Laboratory data

According to lab measurements, Cr has a heat of fusion of 20.9 kJ/mol.
In the laboratory, FeGe (effective value) shows a heat of fusion of 38 kJ/mol.
According to lab measurements, CaO (Fm-3m, B1) has a heat of fusion of 79.5 kJ/mol.
In the laboratory, CaF2 (β) shows a heat of fusion of 29.7 kJ/mol.